Experimental results

composition & method & reflectance [%] \\
\hline
Pd (at 400 nm, smooth surface, 298 K) & experiment & 44 \\
Mo (at 248 nm) & experiment & 69.5 \\
Cu9Fe8S16 (I-43m, at 700 nm, talnakhite) & experiment & 43.4 \\
SrF2 (at 40000 nm, reststrahlen peak maximum, 298 K) & experiment & 95 \\
Hg3(CO3)(OH)(H2O)2 (Pbca, at 640 nm, peterbaylissite, R1, lower-reflectance polarisation) & experiment & 10.8 \\
CoAs2 (safflorite, green light, mean over orientations) & experiment & 58 \\
Al (at 800 nm, polished, fresh surface) & experiment & 86.7 \\
Pd11Sb2As2 (Fd-3m, at 700 nm, isomertieite, polished section) & experiment & 61.1 \\